When EuPt2 (153Eu 103-keV transition, relative to Eu2O3, for Eu, 4.2 K) is measured, the isomer shift is 10.4 mm/s. When SbF3 (powder, relative to SnO2 source, for Sb, 78 K) is measured, the isomer shift is -14.6 mm/s.